Measured properties

- Ge (film, infrared, wavelengths beyond 1.8 um): refractive index (experimental) 4
- CdS0.18Se0.82 (at 694 nm): refractive index (experimental) 2.6
- CsI (doped with 0.06% Tl): refractive index (experimental) 1.78
- BaZnF4 (at 530 nm, along c): refractive index (experimental) 1.524
- K1.6Li0.3Al10.7O17 (β''-alumina, in the basal plane): refractive index (experimental) 1.697
- ScN: refractive index (experimental) 2.46
- NaCl (at 250 nm): refractive index (experimental) 1.656
- Na2B4O7(H2O)5 (at 589 nm, tincalconite, along c): refractive index (experimental) 1.477